Reported measurements

Cu (particle specific gravity) | experimental | density 8.9 g/cm³
Ca(ClO3)2 (monoclinic) | experimental | density 2.711 g/cm³
CuAl(SO4)2Cl(H2O)14 (P-1, aubertite, calculated from X-ray cell) | experimental | density 1.83 g/cm³
Ca (distilled, remelted under Ar, 293 K) | experimental | density 1.542 g/cm³